InP (F-43m, zincblende, 300 K) was studied experimentally, and its thermal conductivity equals 0.68 W/(cm K).

As measured, Mg (293 K) is found to have a thermal conductivity of 1.6 W/(cm K).